- CuO (Cu 2p3/2, for Cu): core-level binding energy (measured) 933.8 eV
- FeSO4 (2p, in transfer film on steel, for Fe): core-level binding energy (measured) 712.1 eV
- Cu (2p3/2, for Cu): core-level binding energy (measured) 932.4 eV
- Bi2MoO6 (powder, orthorhombic, 4f7/2, for Bi): core-level binding energy (measured) 159.27 eV